Reported measurements

Experiment gives Ti (annealed) a Young's modulus of 117 GPa. Experiments find that SiC (β, whisker) has a Young's modulus of 580 GPa. Experiments find that Co (P63/mmc, hcp (A3)) has a Young's modulus of 208.88 GPa. Experiments find that ZrB2 (ceramic, 1673 K) has a Young's modulus of 360 GPa. Experiments find that SiO2 (amorphous, film, dry-grown oxide) has a Young's modulus of 57 GPa. Experiments find that ZrB2 (polycrystalline average from measured single-crystal constants, 298 K) has a Young's modulus of 525 GPa. Experiments find that Au (fcc, along [111]) has a Young's modulus of 114 GPa. Experiments find that Au has a Young's modulus of 78.6 GPa.